When KNbO3 (epsilon22, clamped, along b) is measured, the static permittivity is 780. When CaTiO3 is measured, the static permittivity is 175. When BeO (P63mc, wurtzite) is measured, the static permittivity is 7.35. When LiNbO3 (clamped (constant strain), along c) is measured, the static permittivity is 29. Researchers measured Al0.97Sc0.03N (film, at about 2 GHz, c-axis textured film, along c) and found that its static permittivity is 10.95. When Na2Mo2O7 (ceramic, microwave, cold sintered, 93.7% dense) is measured, the static permittivity is 13.4. When Al2O3 (ceramic, nominally 99.5% pure, at 1 MHz, 298 K) is measured, the static permittivity is 10.3. When SiO2 (quartz, radio frequency, natural, Kinbuzan, along c) is measured, the static permittivity is 4.27. Researchers measured KAl2(AlSi3O10)(OH)2 (muscovite, typical value) and found that its static permittivity is 6.9. When LiNbO3 (R3c, constant stress, congruent composition, along a) is measured, the static permittivity is 82.5. When La0.5333Na0.4Mg0.5W0.5O3 (ceramic, microwave frequency) is measured, the static permittivity is 22. When LiNbO3 (36° Y-cut plate, along 36° rotated Y, 298 K) is measured, the static permittivity is 62. Researchers measured BaCl2(H2O)2 (293 K) and found that its static permittivity is 9.4. When Ge (at 1 MHz, 298 K) is measured, the static permittivity is 15.8. When Mg2TiO4 (spinel, at 1 MHz, 293 K) is measured, the static permittivity is 14. When NaNbO3 (small alternating voltage, along b, 298 K) is measured, the static permittivity is 76.